Measured properties

According to lab measurements, GaAs (surface alloying, for Se) has an activation energy of diffusion of 4.16 eV.
In the laboratory, Fe (Im-3m, α (bcc), for Fe) shows an activation energy of diffusion of 2.99 eV.
According to lab measurements, Pb (for Cd, 423 to 593 K) has an activation energy of diffusion of 0.92 eV.
According to lab measurements, Fe (γ, for C) has an activation energy of diffusion of 1.5 eV.
According to lab measurements, Nb (effective, alloy with 0.44 at.% D and 0.44 at.% N, for D, 210 to 400 K) has an activation energy of diffusion of 0.154 eV.
According to lab measurements, Nb (relatively impure Nb, approximate temperature, for H, 80 K) has an activation energy of diffusion of 0.1 eV.
According to lab measurements, Ge (for Ge, 1060 to 1200 K) has an activation energy of diffusion of 3.1656 eV.
In the laboratory, Ge (intrinsic diffusion, for Sb) shows an activation energy of diffusion of 2.55 eV.
According to lab measurements, Nb (for C, 403 to 553 K) has an activation energy of diffusion of 1.43 eV.
According to lab measurements, Fe (γ, for Mn) has an activation energy of diffusion of 2.6 eV.
According to lab measurements, SiC (P63mc, film, 4H, CVD-grown epitaxial layer, joint fit to C and Si data, for Si, 1973 to 2473 K) has an activation energy of diffusion of 7.6 eV.
In the laboratory, GaAs (Ga + 0.1% Zn source, surface concentration 7-8e17 cm-3, for Zn, 1173 to 1273 K) shows an activation energy of diffusion of 1.9 eV.
In the laboratory, CdTe (Cd pressure of congruent sublimation, for Tl, 873 to 1173 K) shows an activation energy of diffusion of 1.13 eV.
In the laboratory, Ti (for H, 923 to 1273 K) shows an activation energy of diffusion of 0.38 eV.
In the laboratory, Si (approximate average, moderate doping, for P, 1223 to 1473 K) shows an activation energy of diffusion of 3.69 eV.
According to lab measurements, Si (interstitial diffusion, intrinsic Si, for V, 873 to 1473 K) has an activation energy of diffusion of 1.55 eV.
In the laboratory, Al (for H, 843 to 903 K) shows an activation energy of diffusion of 0.52 eV.
According to lab measurements, Pd (α', hydrogen-loaded α' hydride phase, for H) has an activation energy of diffusion of 0.23 eV.
In the laboratory, Zn (self-diffusion, for Zn) shows an activation energy of diffusion of 0.974 eV.
In the laboratory, Mo (bcc, mean of literature values, for C) shows an activation energy of diffusion of 1.4 eV.
According to lab measurements, GaAs (for Mg, 700 to 1250 K) has an activation energy of diffusion of 2.7 eV.
In the laboratory, PbS (S excess, for Pb, 773 to 1073 K) shows an activation energy of diffusion of 1 eV.
In the laboratory, PbSe (1e+18 carriers per cm³, for Ag) shows an activation energy of diffusion of 0.35 eV.
In the laboratory, Si (high-temperature branch, non-Arrhenius, for Ge, 1373 to 1573 K) shows an activation energy of diffusion of 5.3 eV.